Reported measurements

| formula | breakdown field [MV/cm], experimental |
|---|---|
| SiO2 (quartz, dc, 0.005 cm thick, 293 K) | 5 |
| Al2O3 (film, ALD film, 50-60 Å thick) | 10 |
| PbTiO3 (film, reactively sputtered film) | 2.3 |
| GaAs | 0.65 |
| Al2O3 (ceramic, 99.5% purity) | 0.1 |
| BaTiO3 (typical dielectric strength of material) | 0.04 |
| SiO2 (amorphous, film, thermal oxide grown over a silicide) | 7 |
| GaN | 2.8 |
| RbBr (along [100], 300 K) | 0.6 |
| NaI | 0.8 |
| SiC (3C) | 2.1 |
| SiC (P63mc, 4H, approximate, doping 1e16 cm-3, 298 K) | 3 |